- Te (293 K): hole mobility (lab-measured) 1000 cm²/(V s)
- ZnGeP2 (I-42d, chalcopyrite): hole mobility (lab-measured) 20 cm²/(V s)
- GeSe2 (amorphous, trap-limited drift mobility, drift): hole mobility (lab-measured) 0.04 cm²/(V s)
- Xe (solid, near triple point): hole mobility (lab-measured) 0.018 cm²/(V s)